Experimental results

formula	Young's modulus (lab-measured) [GPa]
Pd (polycrystal)	122
Cu (annealed, in tension)	125
MgAl2O4 (ceramic, spinel, hot-pressed transparent, 35 um grains)	258
Al2O3 (ceramic, 99.5% pure, typical value, density 3.87 g/cm3)	365
Zn	120
Cu (annealed electrolytic tough pitch copper)	117
ZrC (polycrystal, cubic, isotropic average from single-crystal data, 293 K)	407
Pu (α, 298 K)	96
Ir (fcc, 298 K)	570
SiC (whisker)	483
Si3N4 (amorphous, film)	257
Mo (bulk value, 298 K)	338
W	390
AlN (P63mc)	323
B4C (ceramic, hot-pressed, minor free carbon phase)	465
Au (isotropic aggregate, 293 K)	78